Laboratory data

[measured] Na2CrO4 (298 K): formation enthalpy = -317.6 kcal/mol
[measured] Ga2O3 (298 K): formation enthalpy = -260.3 kcal/mol
[measured] Ca3SiO5 (298 K): formation enthalpy = -688.1 kcal/mol
[measured] Ca(OH)2 (298 K): formation enthalpy = -229 kcal/mol